Values from experiment

In the laboratory, Ag6Sn (incongruent) shows a melting point of 724 °C. According to lab measurements, Hg2Cl2 (melting accompanied by decomposition) has a melting point of 525 °C. In the laboratory, Bi2O3 (α (bismite)) shows a melting point of 820 °C. In the laboratory, TiPd3 (P63/mmc, TiNi3 type, congruent) shows a melting point of 1530 °C. In the laboratory, Yb2O3 (freezing point) shows a melting point of 2360 °C. According to lab measurements, Rb3YCl6 (β) has a melting point of 858 °C. According to lab measurements, UAl3 (Pm-3m, AuCu3 type, incongruent, peritectic) has a melting point of 1350 °C. In the laboratory, Na3Sb (Na3Bi type) shows a melting point of 856 °C. In the laboratory, PbBr2 shows a melting point of 370 °C. According to lab measurements, Na2SiO3 has a melting point of 1090 °C. According to lab measurements, Er has a melting point of 1530 °C. According to lab measurements, VCl4 has a melting point of -26 °C. In the laboratory, B6H10 shows a melting point of -65 °C. In the laboratory, Ag3SbS3 shows a melting point of 485 °C. According to lab measurements, Se (grey Se) has a melting point of 220 °C. According to lab measurements, Rb (rounded to nearest 10 C) has a melting point of 40 °C. In the laboratory, TaB2 (hexagonal) shows a melting point of 3000 °C. In the laboratory, EuB6 shows a melting point of 2580 °C. In the laboratory, Pb6TeO8 (incongruent) shows a melting point of 864 °C. In the laboratory, CO2 (solid, triple point, 5.2 bar) shows a melting point of -57 °C. In the laboratory, Fe7W6 (incongruent) shows a melting point of 1640 °C. According to lab measurements, TaC (cubic) has a melting point of 3920 °C. According to lab measurements, Co2P has a melting point of 1390 °C. In the laboratory, Cs3V2Cl9 shows a melting point of 701 °C. In the laboratory, Mg3(VO4)2 shows a melting point of 1100 °C. In the laboratory, ZrC shows a melting point of 3570 °C. According to lab measurements, PbWO4 (β) has a melting point of 1120 °C. In the laboratory, NbC shows a melting point of 3600 °C. According to lab measurements, FeSi2 (tetragonal) has a melting point of 1210 °C. According to lab measurements, CsNO3 has a melting point of 414 °C. In the laboratory, BiF3 shows a melting point of 730 °C. According to lab measurements, Ni3B (orthorhombic) has a melting point of 1180 °C.